Pr (Fm-3m, cF4-Cu type, to hR8-Pr, 298 K) by measurement -> transition pressure 7.4 GPa
RbI (Fm-3m, NaCl type, to CsCl structure, 293 to 473 K) by measurement -> transition pressure 0.39 GPa
V (bcc, to rhombohedral, no pressure medium) by measurement -> transition pressure 69 GPa
Sn (α, to beta-Sn, approximate value) by measurement -> transition pressure 1 GPa
CaCO3 (CaCO3-II, to CaCO3-IIIb, 298 K) by measurement -> transition pressure 2 GPa
Fe0.72Pt0.28 (fcc, ordered alloy; magnetic transition, high-moment to low-moment state, not structural, 4.2 K) by measurement -> transition pressure 6 GPa
Ba (II, to phase III, 298 K) by measurement -> transition pressure 12 GPa
CaAl2Si2O8 (P-1, anorthite, P-1 to I-1, approximate, 298 K) by measurement -> transition pressure 2.6 GPa